Reported measurements

[experimental] Au (for Sn, 972 to 1272 K): activation energy of diffusion = 143 kJ/mol
[experimental] Fe (α (ferrite), for C): activation energy of diffusion = 84 kJ/mol
[experimental] Fe (α, for C): activation energy of diffusion = 84 kJ/mol
[experimental] Ni (fcc, for Ni): activation energy of diffusion = 287 kJ/mol
[experimental] Ti0.5U0.5 (γ, chemical interdiffusion, for Ti-U, 1223 to 1348 K): activation energy of diffusion = 176 kJ/mol
[experimental] Al (for Cs, 453 to 573 K): activation energy of diffusion = 99 kJ/mol
[experimental] SiO2 (quartz, tritium as diffusing species, for H, 293 to 1273 K): activation energy of diffusion = 175 kJ/mol
[experimental] Sn (for Cd, along [001], 460 to 500 K): activation energy of diffusion = 118 kJ/mol
[experimental] Zn (for Ag, in the basal plane): activation energy of diffusion = 115.6 kJ/mol
[experimental] UO2 (for Pm, 1393 to 1683 K): activation energy of diffusion = 237.8 kJ/mol
[experimental] Zr0.86Al0.14 (interdiffusion, for Al, 1373 to 1573 K): activation energy of diffusion = 192.2 kJ/mol
[experimental] Fe (Fm-3m, fcc, for Fe): activation energy of diffusion = 285 kJ/mol
[experimental] Fe (Im-3m, δ (bcc), for Fe): activation energy of diffusion = 238.5 kJ/mol
[experimental] Cu0.983In0.017 (polycrystal, for Cu, 1005 to 1145 K): activation energy of diffusion = 190 kJ/mol
[experimental] Fe (γ, for Sn, 1197 to 1653 K): activation energy of diffusion = 262 kJ/mol
[experimental] Mg2SiO4 (forsterite, for Fe, along c, 1173 to 1473 K): activation energy of diffusion = 246 kJ/mol